Reported measurements

[experimental] ZnGeP2 (along c): thermal conductivity = 36 W/(m K)
[experimental] Al (473 K): thermal conductivity = 230 W/(m K)
[experimental] K: thermal conductivity = 97 W/(m K)
[experimental] B (highest-purity specimen, 100 K): thermal conductivity = 170 W/(m K)
[experimental] Sn (291 K): thermal conductivity = 66 W/(m K)
[experimental] Cu0.71Zn0.29 (573 K): thermal conductivity = 114 W/(m K)
[experimental] Ag (approximate value): thermal conductivity = 430 W/(m K)
[experimental] Li (polycrystal, 200 K): thermal conductivity = 88 W/(m K)
[experimental] CaF2 (Fm-3m, fluorite, 273 K): thermal conductivity = 10 W/(m K)
[experimental] Pt (Fm-3m, fcc, 300 K): thermal conductivity = 72 W/(m K)
[experimental] V (1000 K): thermal conductivity = 38 W/(m K)
[experimental] AlAs (zincblende, 298 K): thermal conductivity = 91 W/(m K)
[experimental] Fe2O3 (R-3c, haematite, in the basal plane, 298 K): thermal conductivity = 15 W/(m K)
[experimental] TiO2 (P42/mnm, ceramic, rutile): thermal conductivity = 11 W/(m K)
[experimental] Zr (standard conditions): thermal conductivity = 24 W/(m K)
[experimental] Mn0.05Ti0.95O (Fm-3m, ceramic, NaCl type, lattice part, 100 K): thermal conductivity = 6.6 W/(m K)
[experimental] In7SbTe6 (5e+18 carriers per cm³, lattice part): thermal conductivity = 3.6 W/(m K)
[experimental] SiC: thermal conductivity = 144 W/(m K)
[experimental] C (Fd-3m, film, diamond, polycrystalline, microwave plasma CVD, 100 um thick): thermal conductivity = 1370 W/(m K)
[experimental] Bi2Te3 (total, p-type, conductivity 730 S/cm): thermal conductivity = 2 W/(m K)
[experimental] Hg (rhombohedral, in the basal plane, 100 K): thermal conductivity = 29 W/(m K)
[experimental] Bi2Te3 (undoped, total): thermal conductivity = 1.8 W/(m K)
[experimental] Bi2Te3 (lattice part, 300 K): thermal conductivity = 1.4 W/(m K)
[experimental] Rh (273 K): thermal conductivity = 151 W/(m K)
[experimental] Sn (from fitted correlation, 500 K): thermal conductivity = 60 W/(m K)
[experimental] Al2O3 (sapphire, 200 K): thermal conductivity = 82 W/(m K)
[experimental] C (amorphous, 600 K): thermal conductivity = 2.2 W/(m K)
[experimental] SiO2 (amorphous, fused quartz, 300 K): thermal conductivity = 1.4 W/(m K)
[experimental] LaCrO3 (300 K): thermal conductivity = 4.3 W/(m K)
[experimental] In2O3 (cubic, 1073 K): thermal conductivity = 2.9 W/(m K)
[experimental] NbBe12 (tetragonal, 1700 K): thermal conductivity = 33 W/(m K)
[experimental] Ge (173.2 K): thermal conductivity = 113 W/(m K)